Values from experiment

## Y2(SO4)3(H2O)8 (at 589 nm, monoclinic, least principal value)
Experimental results
refractive index: 1.5423

## Mg3BeAl8O16 (at 589 nm, taaffeite, natural gemstone 2, in the basal plane)
Experimental results
refractive index: 1.7208

## SrTiO3
Experimental results
refractive index: 2.15

## TiO2 (P42/mnm, at 589.3 nm, rutile, along c, 293 K)
Experimental results
refractive index: 2.903

## Be4Si2O7(OH)2 (at 589 nm, bertrandite)
Experimental results
refractive index: 1.602

## Pb2(SO4)O (at 589 nm, lanarkite, greatest principal value)
Experimental results
refractive index: 2.036

## TiO2 (Pbca, at 589 nm, brookite, least principal value, 873 K)
Experimental results
refractive index: 2.5924

## KCl (at 589.3 nm, sylvine, 298 K)
Experimental results
refractive index: 1.4904

## Al2SiO5 (P-1, at 589 nm, kyanite, middle principal value)
Experimental results
refractive index: 1.7272

## CrSi2 (film, at 13776 nm, polycrystalline film)
Experimental results
refractive index: 5.697

## CaCO3 (at 589 nm, vaterite, along c)
Experimental results
refractive index: 1.65

## KAlSiO4 (at 589 nm, kaliophilite)
Experimental results
refractive index: 1.532

## Ca3Be2Si3O10(OH)2 (at 589 nm, aminoffite, in the basal plane)
Experimental results
refractive index: 1.647

## CaF2 (Fm-3m, at 400 nm, fluorite, relative to air, 293 K)
Experimental results
refractive index: 1.4419

## Si2N2O (Cmc21, at 589 nm, sinoite, least principal value)
Experimental results
refractive index: 1.74

## Li2B4O7 (at 184.887 nm, along c, 298 K)
Experimental results
refractive index: 1.6991